Experimental results

Task: give the experimental result for Zn(ClO4)2(H2O)6.
Answer: density 2.26 g/cm³

Q: What density has been measured for KTiO2F (Pm-3m, cubic perovskite)?
A: 3.68 g/cm³.

Q: What density has been measured for NaBr (cubic, 293 K)?
A: 3.21 g/cm³.

Task: give the experimental result for Na2.55U1.45F8.35 (Fm-3m, α, disordered fluorite type, X-ray density).
Answer: density 5.35 g/cm³

Q: What density has been measured for MgTiO3 (R-3, geikielite, natural mineral, specific gravity)?
A: 4.05 g/cm³.

Task: give the experimental result for FeIn2S4 (indite, given as specific gravity).
Answer: density 4.59 g/cm³

Q: What density has been measured for InBr3 (monoclinic)?
A: 4.74 g/cm³.

Q: What density has been measured for Co2As?
A: 8.28 g/cm³.

Task: give the experimental result for Al6Si2O13 (mullite, approximate).
Answer: density 3.19 g/cm³

Q: What density has been measured for Hg0.8Cd0.2Te (F-43m, zincblende, 300 K)?
A: 7.63 g/cm³.

Task: give the experimental result for La (α, hexagonal ABAC, 293 K).
Answer: density 6.174 g/cm³

Q: What density has been measured for AuI (P42/n)?
A: 8.25 g/cm³.